When ZrC (Fm-3m, NaCl type (B1), for Zr-C) is measured, the bond length is 2.3 Å.
Researchers measured MnFe2O4 (Fd-3m, spinel, tetrahedral site, 15% Fe on site, for Mn-O) and found that its bond length is 2 Å.
Researchers measured (As2O)(SO4)2 (bridging oxygen, for S-O) and found that its bond length is 1.5 Å.
Researchers measured NbSe3 (P21/m, NbSe3 type, monoclinic, Se(4)-Se(5) pair, Nb II chain, for Se-Se) and found that its bond length is 2.9 Å.
When Fe1.92Mn0.08O3 (powder, γ (spinel-related), around octahedral Mn dopant; fine-particle powder, for Mn-O) is measured, the bond length is 2 Å.
Researchers measured Au (for Au-Au) and found that its bond length is 2.9 Å.
Researchers measured Na2ZnSi2O6 (Fdd2, chkalovite type, shorter of two Zn-O distances, for Zn-O) and found that its bond length is 1.9 Å.
Researchers measured KAlSi3O8 (microcline, mean of 8 K-O, for K-O) and found that its bond length is 2.9 Å.
When KCl (for K-Cl) is measured, the bond length is 3.1 Å.
Researchers measured Nb2O5 (C2/c, B, shortest of six Nb-O distances in octahedron, for Nb-O, 298 K) and found that its bond length is 1.8 Å.
When Ac2S3 (I-43d, Th3P4 type, for Ac-S) is measured, the bond length is 3.1 Å.
When Ba3Nb6Si4O26 (mean over SiO4 tetrahedra, for Si-O) is measured, the bond length is 1.6 Å.
Researchers measured RbI (from lattice constant, for Rb-I) and found that its bond length is 3.7 Å.
When YMnO3 (hexagonal, equatorial Mn-O4, after strong-gravity treatment, for Mn-O, 298 K) is measured, the bond length is 2.1 Å.
When Na(NH3)2.2C16.5 (stage 1 graphite intercalation compound, in-plane, for C-C) is measured, the bond length is 1.4 Å.
When Be(OH)2 (tetrahedral metal coordination, for Be-O) is measured, the bond length is 1.6 Å.